Experimental results

formula, source, unit cell
Ca2Si (orthorhombic), experimental, "a = 7.667 Å, b = 4.799 Å, c = 9.002 Å"
TiSi2 (orthorhombic), experimental, "a = 8.269 Å, b = 8.553 Å"
TaBr4 (orthorhombic), experimental, a = 7.143 Å
"PdAs2 (Pa-3, pyrite, 298 K)", experimental, a = 5.984 Å
Ca4Mn3Si8O20(OH)6(H2O)2 (orlymanite), experimental, "a = 9.6 Å, c = 35.92 Å"
"FeTe (P63/mmc, NiAs type (B8))", experimental, "a = 3.81 Å, c = 5.66 Å"
BaTiO3 (tetragonal), experimental, "a = 4 Å, c = 4.017 Å"
"Pu6Fe (I4/mcm, U6Mn type)", experimental, a = 10.41 Å
"Cr0.9Nb0.02S (hexagonal Cr1-xS type, inclusion in steel, microprobe composition)", experimental, "a = 3.475 Å, c = 5.843 Å"
"Bi0.94Sm0.06Fe0.98Mn0.02O3 (R3c, film, hexagonal axes, nominal composition, coexisting with Pnma phase)", experimental, "a = 5.58 Å, c = 13.67 Å"
CuI (γ), experimental, a = 6.049 Å
Ag0.5Y3GeS7 (hexagonal), experimental, "a = 9.809 Å, c = 5.806 Å"